Reported measurements

[experimental] Nb3Rh0.10Au0.90 (Pm-3n, Cr3Si type): unit cell = a = 5.2 Å
[experimental] YBa2Cu2.7Fe0.3O6.96 (tetragonal 1-2-3): unit cell = a = 3.87 Å, c = 11.68 Å